Band gap
- LaNiBN: 0 eV
- LaZnAsO: 1.5 eV